{"formula": "Na2CO3 (β, 298 K)", "source": "lab-measured", "standard entropy [cal/(mol K)]": 32}
{"formula": "Pb(ReO4)2(H2O)2 (298 K)", "source": "lab-measured", "standard entropy [cal/(mol K)]": 74}
{"formula": "Mg7Si8O22(OH)2 (298 K)", "source": "lab-measured", "standard entropy [cal/(mol K)]": 134}
{"formula": "RbBr (Fm-3m, NaCl type, 298 K)", "source": "lab-measured", "standard entropy [cal/(mol K)]": 26}
{"formula": "BeI2 (298 K)", "source": "lab-measured", "standard entropy [cal/(mol K)]": 29}
{"formula": "AgCl (298 K)", "source": "lab-measured", "standard entropy [cal/(mol K)]": 23}
{"formula": "CaI2 (298.15 K)", "source": "lab-measured", "standard entropy [cal/(mol K)]": 35}
{"formula": "NaCN (298 K)", "source": "lab-measured", "standard entropy [cal/(mol K)]": 28}